Laboratory data

formula & method & bulk modulus [GPa] \\
\hline
NaCl (302 K) & experiment & 23.8 \\
YbTe (Fm-3m) & experiment & 46 \\
KBr (isothermal, 150 K) & experiment & 16.3 \\
K0.7Na0.3AlSi3O8 (hollandite-II, isothermal, high-pressure phase extrapolated to zero pressure, K'=4 and V0=237.01 A3 fixed, 300 K) & experiment & 184 \\
CsI (Pm-3m, CsCl type, adiabatic, from single-crystal constants, 286 K) & experiment & 12.6 \\
MgSiO3 (perovskite, adiabatic, Voigt-Reuss-Hill average, 298 K) & experiment & 246.4 \\
Ne (fcc, 0 K) & experiment & 1.1 \\
Al2O3 (corundum) & experiment & 261 \\
Mn2SiO4 (olivine, adiabatic, 298 K) & experiment & 128 \\
C (P63/mmc, hexagonal graphite) & experiment & 37 \\
SiO2 (α-quartz) & experiment & 37 \\
Cd (polycrystal, 298 K) & experiment & 51 \\
FeF2 & experiment & 100 \\
KF (Fm-3m, rock-salt) & experiment & 35.5 \\
NaCl (Fm-3m, halite, adiabatic, Voigt-Reuss-Hill average, 298 K) & experiment & 24.7 \\
Fe0.623Ni0.377 (paramagnetic-state modulus) & experiment & 126 \\
UO2 (ceramic, extrapolated to zero porosity, 298 K) & experiment & 213 \\
BaO2 & experiment & 105 \\
Cu (fcc, from measured elastic constants) & experiment & 138.33 \\
Rb3C60 (cubic, 300 K) & experiment & 22 \\
Fe (220 K) & experiment & 169.2 \\
Al2O3 (R-3c, α-Al2O3, adiabatic, Hill average of single-crystal constants, 298 K) & experiment & 251.15 \\
MgSiO3 (Pnma, bridgmanite, Birch-Murnaghan fit, K0' = 4.11) & experiment & 251 \\
Na0.52WO3 (cubic, adiabatic, from measured single-crystal constants, 521 K) & experiment & 208.3 \\
CaSO4(H2O)2 (gypsum, isotropic polycrystal average) & experiment & 42.5 \\
KBr (adiabatic, 523 K) & experiment & 13.85 \\
TlBr (Pm-3m, CsCl type, adiabatic, 298 K) & experiment & 22.25 \\
ZnSiO3 (R-3, ilmenite) & experiment & 216 \\
RbI (Fm-3m, rock-salt) & experiment & 11.1 \\
Ti2AlN (hexagonal H phase) & experiment & 169 \\
Ge (isothermal) & experiment & 77.2 \\
GeO2 (P42/mnm, rutile) & experiment & 257.6 \\